Values from experiment

Mg2TiO4 (Fd-3m, polycrystal, spinel) was studied experimentally, and its transverse speed of sound equals 4.7 km/s.
As measured, BeO (P63mc, polycrystal, ZnO structure) is found to have a transverse speed of sound of 7.3 km/s.
ZnS (F-43m, zincblende, TA1 branch, along [110]) was studied experimentally, and its transverse speed of sound equals 2.1 km/s.
As measured, Y3Al5O12 (garnet, zero-pressure intercept of fit to high-pressure data, 298 K) is found to have a transverse speed of sound of 4.9 km/s.
Y3Al5O12 (garnet, polarised along [1-10], along [110], 298 K) was studied experimentally, and its transverse speed of sound equals 4.9 km/s.
As measured, MgAl2O4 (Fd-3m, spinel) is found to have a transverse speed of sound of 5.7 km/s.
As measured, LiCl (Fm-3m, rock salt, Hill average of measured single-crystal constants, 295 K) is found to have a transverse speed of sound of 3 km/s.
CaCO3 (R-3c, calcite, Hill average of single-crystal stiffnesses, 298 K) was studied experimentally, and its transverse speed of sound equals 3.5 km/s.
ZrSiO4 (metamict zircon, metamict, Hill average of single-crystal constants, 298 K) was studied experimentally, and its transverse speed of sound equals 4.1 km/s.
MgSiO3 (perovskite, isotropic average from elastic moduli, 298 K) was studied experimentally, and its transverse speed of sound equals 6.7 km/s.
Tl3VS4 (I-43m, cubic, polarised along a <110> direction, along c) was studied experimentally, and its transverse speed of sound equals 0.87 km/s.
As measured, SrF2 (Fm-3m, fluorite, Hill average of single-crystal constants, 300 K) is found to have a transverse speed of sound of 2.8 km/s.
Mg2SiO4 (forsterite, displacement along [010], along [001]) was studied experimentally, and its transverse speed of sound equals 4.5 km/s.
As measured, Pt is found to have a transverse speed of sound of 1.7 km/s.
TeO2 (slow shear wave) was studied experimentally, and its transverse speed of sound equals 0.62 km/s.
Y3Ga5O12 (along [100]) was studied experimentally, and its transverse speed of sound equals 4.1 km/s.
As measured, PbF2 (Fm-3m, fluorite, Hill average of single-crystal elastic constants, 298 K) is found to have a transverse speed of sound of 1.7 km/s.
SiO2 (amorphous, vitreous silica) was studied experimentally, and its transverse speed of sound equals 3.8 km/s.
Cu was studied experimentally, and its transverse speed of sound equals 2.3 km/s.
As measured, CsCl (Pm-3m, CsCl type, Hill average from single-crystal constants, 293 K) is found to have a transverse speed of sound of 1.6 km/s.
SiO2 (quartz, mean value for mineral) was studied experimentally, and its transverse speed of sound equals 4.1 km/s.
As measured, Be (hexagonal, along c, 293 K) is found to have a transverse speed of sound of 9.3 km/s.
As measured, Al5.1Li3Cu (icosahedral quasicrystal, along twofold axis, 298 K) is found to have a transverse speed of sound of 3.8 km/s.
As measured, TlBr (cubic, along [111], 298 K) is found to have a transverse speed of sound of 1.2 km/s.